Ce | experimental | melting point 798 °C
BaSiO3 (orthorhombic) | experimental | melting point 1605 °C